Laboratory data

As measured, KAlSi3O8 (microcline feldspar, 298 K) is found to have an elastic constant C25 of -14.8 GPa.
As measured, CaMgSi2O6 (diopside) is found to have an elastic constant C25 of 7 GPa.
As measured, Na0.47Ca0.53Al1.53Si2.47O8 (plagioclase, twinned natural crystal, treated as monoclinic) is found to have an elastic constant C25 of -5.1 GPa.